In the laboratory, C (polycrystal, graphite, isotropic graphite, extrapolated to zero porosity, 298 K) shows a Young's modulus of 25.5 GPa. According to lab measurements, Cs (bcc, 298 K) has a Young's modulus of 1.716 GPa. In the laboratory, Pt (polycrystal, wire, 0.0940 mm2 section, no current, 298 K) shows a Young's modulus of 167.93 GPa. According to lab measurements, SiO2 (amorphous, fused silica) has a Young's modulus of 73.2 GPa. In the laboratory, ZnO (1/s11E, constant field, in the basal plane) shows a Young's modulus of 127 GPa. In the laboratory, ZrB2 (hexagonal) shows a Young's modulus of 503 GPa. According to lab measurements, Te has a Young's modulus of 41.369 GPa. According to lab measurements, Mg (polycrystal, dynamic modulus, extruded, >99.9% purity) has a Young's modulus of 42.8 GPa. According to lab measurements, Cu (polycrystal, hard drawn, approximate) has a Young's modulus of 110 GPa. In the laboratory, B4C (fibre) shows a Young's modulus of 480 GPa. In the laboratory, Sn (polycrystal, rolled) shows a Young's modulus of 55 GPa. According to lab measurements, Al2O3 (ceramic, 99.5% Al2O3 substrate) has a Young's modulus of 370 GPa. In the laboratory, MgAl2O4 (ceramic, spinel, sintered, 5% porosity, 298 K) shows a Young's modulus of 238 GPa. According to lab measurements, Ni (commercial purity, typical) has a Young's modulus of 207 GPa. In the laboratory, Al (polycrystal, cast, rough value) shows a Young's modulus of 68 GPa. According to lab measurements, Ir (Fm-3m, A1) has a Young's modulus of 527.89 GPa. According to lab measurements, Ta (polycrystal, recrystallized) has a Young's modulus of 185 GPa. According to lab measurements, ZnS has a Young's modulus of 75.8 GPa. In the laboratory, SiC (ceramic, sintered SiC) shows a Young's modulus of 410 GPa. According to lab measurements, Cu0.986Sn0.014 (polycrystal, annealed, 298 K) has a Young's modulus of 110.3 GPa. According to lab measurements, NbSi2 has a Young's modulus of 362.8 GPa. According to lab measurements, Cu (storage modulus, DMA reference material, 75 K) has a Young's modulus of 121 GPa. In the laboratory, Au0.698Pt0.302 shows a Young's modulus of 113.8 GPa. In the laboratory, Mn (cubic) shows a Young's modulus of 201 GPa.